Experimental results

According to lab measurements, NH4Cl (solid, 273 K) has a heat capacity of 79.8 J/(mol K).
According to lab measurements, USi3 (cubic) has a heat capacity of 98.4 J/(mol K).
According to lab measurements, Ir (298 K) has a heat capacity of 25.5 J/(mol K).
In the laboratory, SiO2 (α, 298 K) shows a heat capacity of 44.4 J/(mol K).